Laboratory data

- AgSbSe2: melting point (experimental) 910 K
- HfC (approximate): melting point (experimental) 4144 K
- HfBe13 (Fm-3c, D2_3): melting point (experimental) 1893 K
- PbMoO4 (I41/a, scheelite): melting point (experimental) 1341 K